Reported measurements

In the laboratory, TiO2 (P42/mnm, rutile, 293 K) shows a heat capacity of 56 J/(mol K).
According to lab measurements, Cu3N (constant value over the range, 273 to 373 K) has a heat capacity of 91 J/(mol K).
According to lab measurements, MgC2 (tetragonal, 298.15 K) has a heat capacity of 56 J/(mol K).
In the laboratory, Al shows a heat capacity of 25 J/(mol K).
In the laboratory, Y2O3 (α, 298 K) shows a heat capacity of 103 J/(mol K).
In the laboratory, U (α, 300 K) shows a heat capacity of 28 J/(mol K).
According to lab measurements, TlI (298 K) has a heat capacity of 53 J/(mol K).
According to lab measurements, TiB2 (zone-refined, 295.4 K) has a heat capacity of 44 J/(mol K).
According to lab measurements, Nd0.052Gd0.948Ca4O(BO3)3 (330 K) has a heat capacity of 338 J/(mol K).
In the laboratory, TlSe (α, 298.15 K) shows a heat capacity of 50 J/(mol K).
In the laboratory, Ti (300 K) shows a heat capacity of 25 J/(mol K).
According to lab measurements, BaSO4 (273 K) has a heat capacity of 106 J/(mol K).